Measured properties

In the laboratory, Cu2MnIn (Fm-3m, L21, 298 K) shows a unit cell of a = 6.206 Å.
According to lab measurements, Fe3(SO4)4(H2O)22 (bilinite) has a unit cell of a = 6.208 Å, b = 24.333 Å, c = 21.255 Å.
In the laboratory, C2.70FH0.22 (powder, first-stage, hexagonal) shows a unit cell of a = 2.46 Å.
According to lab measurements, Cs2CuCl3Br (orthorhombic) has a unit cell of a = 9.922 Å, b = 7.67 Å, c = 12.568 Å.
In the laboratory, Cu3Sb (Fm-3m, β, BiF3 (D0_3) type, 748 K) shows a unit cell of a = 6.01 Å.
According to lab measurements, Cu2CdGeSe4 (F-43m, sphalerite type) has a unit cell of a = 5.657 Å.
According to lab measurements, PrFe12B6 (R-3m, SrNi12B6 type, metastable, alpha-Fe impurity, 200 K) has a unit cell of a = 9.604 Å, c = 7.557 Å.
In the laboratory, NaIO4 (I41/a, H0_4 type) shows a unit cell of a = 5.33 Å, c = 11.95 Å.
In the laboratory, CdYTi2O6F (Fd-3m, pyrochlore) shows a unit cell of a = 10.14 Å.
In the laboratory, NH4POS(NH2)2 shows a unit cell of a = 8.115 Å, b = 6.459 Å, c = 5.483 Å.
In the laboratory, Ca4(SiO4)(SO4)Cl2 shows a unit cell of a = 7.01 Å, b = 10.91 Å, c = 6.29 Å.
In the laboratory, K7.2Dy3.6(SO4)9 (powder, monoclinic, unique axis c) shows a unit cell of a = 13.315 Å, b = 18.114 Å, c = 13.307 Å.